Experimental results

- Mg(H2O)6SnCl6 (S6_1): unit cell (measured) a = 10.71 Å, c = 11.01 Å
- La2CaB10O19: unit cell (measured) a = 11.043 Å, b = 6.563 Å, c = 9.129 Å
- Ag: unit cell (measured) a = 4.085 Å
- LiGe (tetragonal): unit cell (measured) c = 5.8 Å
- HgBa2Ca7Cu8O18 (P4/mmm, O18+delta): unit cell (measured) a = 3.847 Å, c = 31.583 Å
- Ca3B2N4 (α, orthorhombic): unit cell (measured) a = 10.242 Å, b = 7.324 Å
- HfS2 (P-3m1): unit cell (measured) a = 3.623 Å
- LaF3 (P63/mcm, tysonite): unit cell (measured) a = 7.16 Å, c = 7.33 Å
- Rb2S (Fm-3m, antifluorite): unit cell (measured) a = 7.65 Å
- K0.5WO3 (P4/mbm, tetragonal tungsten bronze): unit cell (measured) a = 12.3 Å, c = 3.8 Å
- MnO(OH) (manganite): unit cell (measured) a = 8.98 Å, b = 5.28 Å, c = 5.71 Å
- MoO2 (monoclinic): unit cell (measured) a = 5.607 Å, b = 4.859 Å, c = 5.537 Å
- EuAuAs (P63/mmc, powder, Ni2In type): unit cell (measured) a = 4.445 Å, c = 8.285 Å
- CaZn2Si2O7(H2O) (junitoite): unit cell (measured) a = 12.51 Å, b = 6.318 Å, c = 8.561 Å
- FeBe2 (P63/mmc, MgZn2 type (C14)): unit cell (measured) a = 4.21 Å, c = 6.83 Å
- Er2Ge2O7 (P41212, L2 type, tetragonal): unit cell (measured) a = 6.778 Å, c = 12.34 Å
- RhSi (B31): unit cell (measured) c = 6.37 Å
- Sr0.2Cu0.8Ti1.065O3.13 (powder): unit cell (measured) a = 7.42 Å
- SiO2 (silica-W): unit cell (measured) a = 8.37 Å, b = 5.16 Å, c = 4.76 Å
- CaS (Fm-3m, rock salt): unit cell (measured) a = 5.697 Å
- Na2Mn(SO4)2(H2O)2 (powder, kröhnkite type): unit cell (measured) a = 5.821 Å, b = 12.996 Å, c = 5.492 Å
- CdTiO3 (R-3, ilmenite, low-temperature form): unit cell (measured) a = 5.248 Å, c = 14.906 Å
- CeAsS (monoclinic, monoclinic cell with gamma 135.85 deg): unit cell (measured) a = 4.047 Å, b = 5.616 Å, c = 17.45 Å
- TiFe2: unit cell (measured) a = 4.78 Å, c = 7.806 Å